Experimental results

## Cu2HgSnTe4 (tetragonal)
Lab-measured results
unit cell: c = 12.263 Å

## Na3Th(PO4)(P2O7)
Lab-measured results
unit cell: a = 8.734 Å, b = 8.931 Å, c = 6.468 Å

## Yb (Fm-3m, fcc (β), 297 K)
Lab-measured results
unit cell: a = 5.485 Å

## NaSeH (rock-salt type (radical centres), high-temperature phase)
Lab-measured results
unit cell: a = 6.26 Å

## YBa2Cu3O7 (film, oxygen content 7-δ, δ not stated; unirradiated epitaxial film)
Lab-measured results
unit cell: c = 11.678 Å

## Ga1.2Fe0.8O3 (powder, orthorhombic)
Lab-measured results
unit cell: a = 8.742 Å, b = 9.391 Å, c = 5.085 Å

## LaAlO3 (rhombohedral)
Lab-measured results
unit cell: a = 5.37 Å, c = 13.11 Å

## Na2Ca9(SiO4)(PO4)4(SO4)F2 (hexagonal)
Lab-measured results
unit cell: a = 9.39 Å, c = 6.89 Å

## BaRhO3 (P63/mmc, 4H)
Lab-measured results
unit cell: a = 5.744 Å, c = 9.642 Å

## CaFe6Al6O19 (P63/mmc, magnetoplumbite)
Lab-measured results
unit cell: a = 5.628 Å, c = 22.084 Å

## CaBe2(PO4)2 (hurlbutite)
Lab-measured results
unit cell: a = 8.29 Å, b = 8.8 Å, c = 7.81 Å

## KAlSi3O8 (monoclinic feldspar (orthoclase))
Lab-measured results
unit cell: a = 8.604 Å, b = 13.035 Å, c = 7.175 Å